{"formula": "GdCo6Ge6 (YCo6Ge6 type)", "source": "measured", "unit cell": "c = 3.93 Å"}
{"formula": "UO3 (powder, γ, orthorhombic, 293 K)", "source": "measured", "unit cell": "a = 9.79 Å, b = 19.93 Å, c = 9.71 Å"}
{"formula": "Ti (bcc (β))", "source": "measured", "unit cell": "a = 3.33 Å"}
{"formula": "Be (hex)", "source": "measured", "unit cell": "a = 2.29 Å, c = 3.58 Å"}
{"formula": "Fe4(P4O12)3 (I-43d, cubic, Al4(P4O12)3 type)", "source": "measured", "unit cell": "a = 14.01 Å"}
{"formula": "Co3(AsO4)2(H2O)8 (erythrite)", "source": "measured", "unit cell": "a = 10.18 Å, b = 13.34 Å, c = 4.73 Å"}
{"formula": "CeMnO3 (orthorhombic perovskite)", "source": "measured", "unit cell": "a = 5.54 Å, b = 5.56 Å, c = 7.82 Å"}
{"formula": "PuGe2 (I41/amd, ThSi2 type)", "source": "measured", "unit cell": "a = 4.1 Å, c = 13.81 Å"}
{"formula": "CoVSb (F-43m, half-Heusler)", "source": "measured", "unit cell": "a = 5.8 Å"}
{"formula": "CuBr (F-43m, sphalerite, 300 K)", "source": "measured", "unit cell": "a = 5.69 Å"}
{"formula": "Fe2As (P4/nmm, Cu2Sb type)", "source": "measured", "unit cell": "a = 3.63 Å, c = 5.97 Å"}
{"formula": "ZnIn2S4 (polytype IIIb)", "source": "measured", "unit cell": "c = 37.02 Å"}
{"formula": "Nb2InC (P63/mmc, Cr2AlC type)", "source": "measured", "unit cell": "c = 14.37 Å"}
{"formula": "Ca6Al2(OH)12(CO3)3(H2O)26 (carbonate ettringite)", "source": "measured", "unit cell": "a = 10.83 Å, c = 21.25 Å"}
{"formula": "Sr1.85Eu0.15FeMoO6 (I4/m, polycrystal, tetragonal double perovskite)", "source": "measured", "unit cell": "a = 5.57 Å, c = 7.9 Å"}
{"formula": "Na2Si2O5 (β (natrosilite))", "source": "measured", "unit cell": "a = 12.3 Å, b = 4.88 Å"}
{"formula": "Ge5Ho2Rh3 (Lu2Co3Si5 type)", "source": "measured", "unit cell": "a = 11.35 Å, b = 11.98 Å, c = 5.81 Å"}
{"formula": "YNi3Al16 (orthorhombic)", "source": "measured", "unit cell": "a = 4.07 Å, b = 16.04 Å, c = 27.29 Å"}
{"formula": "FeOF (P42/mnm, rutile)", "source": "measured", "unit cell": "c = 3.06 Å"}
{"formula": "U3O8 (α)", "source": "measured", "unit cell": "a = 6.72 Å, b = 11.96 Å, c = 4.15 Å"}
{"formula": "NbC0.884 (fcc, 1121 K)", "source": "measured", "unit cell": "a = 4.49 Å"}
{"formula": "Ca3V10O28(H2O)17 (pascoite)", "source": "measured", "unit cell": "a = 16.83 Å, b = 10.16 Å, c = 10.92 Å"}
{"formula": "BaAl2Ge2O8 (feldspar)", "source": "measured", "unit cell": "a = 8.8 Å, b = 13.37 Å, c = 14.73 Å"}
{"formula": "GaN (F-43m, cubic (c-GaN), 300 K)", "source": "measured", "unit cell": "a = 4.51 Å"}
{"formula": "Ag2Se1.04 (polycrystal, β, orthorhombic, nominal composition, after spark plasma sintering)", "source": "measured", "unit cell": "a = 4.33 Å, b = 7.07 Å, c = 7.77 Å"}
{"formula": "TlClO4 (cubic)", "source": "measured", "unit cell": "a = 7.72 Å"}
{"formula": "FeTi (Pm-3m, CsCl structure, 298 K)", "source": "measured", "unit cell": "a = 2.98 Å"}
{"formula": "LuOF (R-3m, rhombohedral, hexagonal axes)", "source": "measured", "unit cell": "a = 3.72 Å, c = 18.52 Å"}
{"formula": "Li1.5Si9.75Al2.25O0.75N15.25 (α′-sialon, upper solubility limit, 2x = 1.50)", "source": "measured", "unit cell": "a = 7.84 Å, c = 5.69 Å"}
{"formula": "C60 (fcc fullerite, after compression at 7 GPa and unloading; about 5% C70 in starting powder)", "source": "measured", "unit cell": "a = 13.96 Å"}
{"formula": "Ti5O9 (triclinic)", "source": "measured", "unit cell": "b = 7.12 Å, c = 8.87 Å"}
{"formula": "Co3S4 (Fd-3m, linnaeite, spinel type, 298 K)", "source": "measured", "unit cell": "a = 9.4 Å"}